compound	defect level above the valence band (measured) [eV]
GaP (deep acceptor, thermal ionization energy, for Fe)	0.7
SiC (P63mc, 6H, deep boron acceptor, optical ionisation energy, for B)	0.73
Si (donor, substitutional, one of two donor levels, for Co)	0.23
GaAs (acceptor, approximate value, for Mn)	0.1
Si (metastable centre, CZ silicon irradiated with light ions, for interstitial silicon-interstitial oxygen complex (IO_i))	0.13
GaAs (Cr-related centre EM1, hole emission activation energy, for Cr)	0.8
Si (electron-irradiated, for aluminium-vacancy pair)	0.48
GaN (film, Mn 3+/4+ level, Mg co-doped, for Mn)	1.11
InP (hole trap, Ti diffused in during rapid thermal annealing, for Ti)	0.89
Ge (radiation defect, 1 MeV electron irradiation, for vacancy)	0.36
Si (acceptor, atomic configuration uncertain, for Ni)	0.22
GaP (film, hole trap, thermal activation energy, vapor-phase epitaxial, for Ni-related complex)	0.95